Experimental results

compound & method & magnetic order \\
\hline
CrN (NaCl type) & experiment & antiferromagnetic \\
NpAs (Fm-3m, NaCl type) & experiment & antiferromagnetic \\
FeNbO4 (monoclinic) & experiment & antiferromagnetic \\
Fe0.625Ni0.375 (fcc (γ)) & experiment & ferromagnetic \\
NpAs (Fm-3m, NaCl type, type I, 3k structure, below about 140 K) & experiment & antiferromagnetic \\
Cu2FeSnS4 (stannite) & experiment & antiferromagnetic \\
CrI3 (monolayer, Ising, out-of-plane easy axis) & experiment & ferromagnetic \\
YFeO3 (orthorhombic, canted) & experiment & antiferromagnetic \\
UAs (Fm-3m, NaCl type, type IA, two-k structure, 4.2 K) & experiment & antiferromagnetic \\
GdFeO3 (Pnma, with weak ferromagnetic moment) & experiment & antiferromagnetic \\
Zn0.94Fe0.06O (powder, room-temperature ferromagnetism, solid-state reaction sample, 298 K) & experiment & ferromagnetic \\
YbRh2Si2 (zero magnetic field) & experiment & antiferromagnetic \\
Mn3GaC (Pm-3m, cubic) & experiment & antiferromagnetic \\
TbRh4B4 & experiment & ferromagnetic \\
Ho0.9Y0.1Ni2B2C & experiment & antiferromagnetic \\
La1.04Sr1.96Mn2O7 (A-type) & experiment & antiferromagnetic \\
Fe4(Fe(CN)6)3 (Prussian Blue) & experiment & ferromagnetic \\
La2CuO4 (weak ferromagnetic component from antisymmetric exchange) & experiment & antiferromagnetic \\
NdRh4B4 (complex structure) & experiment & antiferromagnetic \\
Sr2CoReO6 (perovskite) & experiment & antiferromagnetic \\
BiFeO3 (bulk form) & experiment & antiferromagnetic \\
Bi0.6La0.4FeO3 (canted, weak ferromagnetic moment) & experiment & antiferromagnetic \\
Co2MnSi (Heusler) & experiment & ferromagnetic \\
Mn0.96Cu0.04Sb (P63/mmc, powder, NiAs type) & experiment & ferromagnetic \\